By experiment, one obtains for W (Im-3m, bcc) a melting point of 3410 °C. By experiment, one obtains for NaAlSi3O8 (albite, triclinic) a melting point of 1100 °C. By experiment, one obtains for Te (crystalline) a melting point of 452 °C. By experiment, one obtains for Mo37Al63 (incongruent, peritectic) a melting point of 1570 °C. Measurements on WCl2O2 yield a melting point of 265 °C. Measurements on Gd2GeO5 yield a melting point of 1880 °C. By experiment, one obtains for NH4H2PO4 (tetragonal -42m) a melting point of 190 °C. Measurements on PbO (β, yellow orthorhombic (massicot)) yield a melting point of 886 °C. Measurements on SiO2 (listed for quartz, which converts to cristobalite or tridymite before melting) yield a melting point of 1710 °C. By experiment, one obtains for Na3Hg2 (incongruent (peritectic)) a melting point of 119 °C. Measurements on AgBi3S5 (pavonite, incongruent) yield a melting point of 732 °C. Measurements on ThO2 (recommended value) yield a melting point of 3370 °C. Measurements on CsI3 yield a melting point of 207.5 °C. By experiment, one obtains for Na2S4 a melting point of 290 °C. By experiment, one obtains for Na2ZnSn2S6 (orthorhombic, congruent) a melting point of 604 °C. Measurements on PbS (cubic) yield a melting point of 1127 °C. Measurements on PI3 yield a melting point of 61 °C. By experiment, one obtains for W a melting point of 3405 °C. By experiment, one obtains for KHg a melting point of 180 °C. By experiment, one obtains for RbB(CN)4 (tetragonal) a melting point of 430 °C. Measurements on TaB (congruent) yield a melting point of 3090 °C. Measurements on Cu2CdSnS4 (tetragonal, incongruent (peritectic)) yield a melting point of 905 °C. By experiment, one obtains for SiC (beta) a melting point of 2830 °C. Measurements on SeO2F2 yield a melting point of -99.5 °C.